Reported measurements

Task: give the experimental result for TiO2 (I41/amd, anatase, natural sample, 298 to 1073 K).
Answer: volume thermal expansion coefficient 27 10⁻⁶/K

Task: give the experimental result for MgO (673 K).
Answer: volume thermal expansion coefficient 42 10⁻⁶/K

Q: What volume thermal expansion coefficient has been measured for SiO2 (amorphous, fused silica, 300 K)?
A: 1.2 10⁻⁶/K.

Task: give the experimental result for Tl (three times linear coefficient).
Answer: volume thermal expansion coefficient 90 10⁻⁶/K